Band gap
- LaGaO3: 4.4 eV
- LaRhSn: 0 eV